Tc3Mo is a metal (Eg = 0 eV). Mo3P is a metallic conductor, and has no bandgap.